Laboratory data

By experiment, one obtains for Gd0.2Yb0.8Ba2Cu3O7 (ceramic, orthorhombic YBa2Cu3O7-x type, oxygen content 7-x, x not stated; nominal composition) a superconducting temperature of 87 K.
Measurements on Y5Rh4Ge10 (tP38) yield a superconducting temperature of 1.35 K.
Measurements on Sr0.08WO3 (hexagonal) yield a superconducting temperature of 4 K.
Measurements on In yield a superconducting temperature of 3.405 K.
By experiment, one obtains for Nb0.474Zr0.511W0.015 (bcc, quenched; composition converted from wt.% analysis) a superconducting temperature of 10.3 K.
By experiment, one obtains for V2Hf (Fd-3m, C15) a superconducting temperature of 8.5 K.
Measurements on YBa2Cu2.75Ni0.25O7 (ceramic, nominal composition, oxygen content 7-delta) yield a superconducting temperature of 67.5 K.
By experiment, one obtains for SrPt4Ge12 (filled skutterudite) a superconducting temperature of 5.1 K.
Measurements on Cr0.7Ir0.3 (hexagonal, c.p.) yield a superconducting temperature of 0.76 K.
Measurements on Nb3Sn (off-stoichiometric) yield a superconducting temperature of 18.5 K.
By experiment, one obtains for Nb3Sn (reacted layer in bronze-processed Nb/Cu-7Sn composite tape, 800 C for 100 h, under matrix prestrain) a superconducting temperature of 17.1 K.
By experiment, one obtains for Hg0.8Tl0.2Ba2Ca2Cu3O8 (Hg-1223, zero resistance) a superconducting temperature of 138 K.
Measurements on CRu (CW type) yield a superconducting temperature of 2 K.
By experiment, one obtains for U (β, approximate value) a superconducting temperature of 0.8 K.
By experiment, one obtains for Ti0.225Zr0.225Nb0.225Ta0.225W0.1 (Im-3m, film, bcc) a superconducting temperature of 6.2 K.
Measurements on Nb2PdS5 (C2/m) yield a superconducting temperature of 6.6 K.
Measurements on Nb3Sn (Pm-3n, film, A15, disordered film after 5 min anneal at 600-650 C, residual resistivity 147 uohm cm) yield a superconducting temperature of 5.2 K.
By experiment, one obtains for Ti69Nb29Cr2 (polycrystal, annealed 1000 C, cold rolled 50%) a superconducting temperature of 8.1 K.
By experiment, one obtains for La1.85Sr0.15Cu0.98Zn0.02O4 (powder) a superconducting temperature of 17.5 K.
Measurements on Ta0.35Nb0.35Hf0.1Zr0.1Ti0.1 (Im-3m, bcc) yield a superconducting temperature of 8 K.
By experiment, one obtains for Nb3Ge (Pm-3n, Cr3Si type, rapidly quenched, near stoichiometric) a superconducting temperature of 17 K.
By experiment, one obtains for Nb0.5Ti0.5 (polycrystal, bcc, cold-worked 99.9%) a superconducting temperature of 10 K.
By experiment, one obtains for YNi2B2C a superconducting temperature of 15.9 K.
Measurements on Fe0.3Co0.2Ni0.3Rh0.1Ir0.1Zr2 (I4/mcm, CuAl2 type) yield a superconducting temperature of 4.8 K.